{"formula": "Li2B4O7 (1s, corrected for photovoltaic charging, for Li)", "source": "measured", "core-level binding energy [eV]": 56.7}
{"formula": "SnO (Sn 4d, referenced to Au 4f5/2 at 87.0 eV, for Sn)", "source": "measured", "core-level binding energy [eV]": 25.9}
{"formula": "SnO2 (film, 1s, for O)", "source": "measured", "core-level binding energy [eV]": 530.1}
{"formula": "AlF3 (α, F 1s, main component, charge reference C 1s 285 eV, for F)", "source": "measured", "core-level binding energy [eV]": 687.4}
{"formula": "(Al0.50Ga0.50)2O3 (film, 2p3/2, for Ga)", "source": "measured", "core-level binding energy [eV]": 1118.1}
{"formula": "NH4Cl (solid, N 1s, for N)", "source": "measured", "core-level binding energy [eV]": 401.8}
{"formula": "YBa2Cu3O7 (powder, 3d5/2, surface contaminated, for Y)", "source": "measured", "core-level binding energy [eV]": 157.1}
{"formula": "Gd (4p3/2, for Gd)", "source": "measured", "core-level binding energy [eV]": 272}